Reported measurements

Au (for Cu) | experimental | activation energy of diffusion 170.2 kJ/mol
Au (for Hg, 877 to 1300 K) | experimental | activation energy of diffusion 156.5 kJ/mol
Al0.413Ni0.587 (polycrystal, for Ni, 1273 to 1623 K) | experimental | activation energy of diffusion 250.4 kJ/mol
Cu0.13Ni0.87 (polycrystal, for Ni, 1323 to 1633 K) | experimental | activation energy of diffusion 313.6 kJ/mol
Pb (fcc, for Pb) | experimental | activation energy of diffusion 106.8 kJ/mol
GaAs (for Ge, 1320 to 1410 K) | experimental | activation energy of diffusion 348 kJ/mol
W (for Th) | experimental | activation energy of diffusion 519.1 kJ/mol
Fe (bcc, for N) | experimental | activation energy of diffusion 76.5 kJ/mol
Th (for C, 1273 to 1473 K) | experimental | activation energy of diffusion 159.2 kJ/mol
Fe (fcc, for Fe) | experimental | activation energy of diffusion 279.1 kJ/mol
Cd3Mg (ordered, for Cd, 327 to 363 K) | experimental | activation energy of diffusion 51.9 kJ/mol
Cd (for Ag, along c, 478 to 583 K) | experimental | activation energy of diffusion 103.2 kJ/mol
In2O3 (C-type, interstitial mechanism, for O) | experimental | activation energy of diffusion 166 kJ/mol
PbO (for Pb, 673 to 863 K) | experimental | activation energy of diffusion 276 kJ/mol
Ni0.566Cu0.434 (for Ni, 1258 to 1483 K) | experimental | activation energy of diffusion 279.7 kJ/mol
Cr0.0408Zr0.9592 (polycrystal, for Zr, 1218 to 1516 K) | experimental | activation energy of diffusion 169.2 kJ/mol